Values from experiment

composition, source, unit cell
Li5SiP3 (cubic), experimental, a = 5.85 Å
Mg2Si3O8(H2O)2 (sepiolite), experimental, "a = 13.5 Å, b = 26.97 Å, c = 5.25 Å"
"Ba3(VO4)2 (R-3m, Sr3(PO4)2 type)", experimental, "a = 5.762 Å, c = 21.29 Å"
BaSO4 (barite), experimental, "a = 8.87 Å, b = 5.45 Å, c = 7.14 Å"
"V16N1.5 (P42/mnm, tetragonal)", experimental, "a = 8.801 Å, c = 2.985 Å"
"KCa12(SiO4)4(SO4)2O2F (nabimusaite, trigonal)", experimental, "a = 7.197 Å, c = 41.224 Å"
"Ti (P63/mmc, hexagonal (α), along c, 293 K)", experimental, c = 4.72 Å
Hf2PbC (MAX phase), experimental, c = 14.46 Å
"Ho2BC3 (powder, I-centered tetragonal, arc-melted, high-temperature modification)", experimental, "a = 3.561 Å, c = 12.455 Å"
K2(UO2)(MoO4)2, experimental, "a = 12.269 Å, b = 13.468 Å"
"Pb4Sm6Si6O24(OH)2 (apatite, hydrothermally synthesized)", experimental, "a = 9.74 Å, c = 7.05 Å"
"EuH2 (PbCl2 type, 298 K)", experimental, "a = 6.26 Å, b = 3.8 Å, c = 7.21 Å"
Fe6(PO4)4(OH)5(H2O)6 (beraunite), experimental, "a = 20.646 Å, b = 5.129 Å, c = 19.213 Å"
"YPrFe17 (R-3m, powder, rhombohedral Th2Zn17 type, 298 K)", experimental, "a = 8.54 Å, c = 12.419 Å"
CoAg(PO3)3, experimental, "a = 13.986 Å, b = 10.772 Å, c = 9.958 Å"
"Cu2MnSb (Fm-3m, L2_1 (Heusler))", experimental, a = 6.097 Å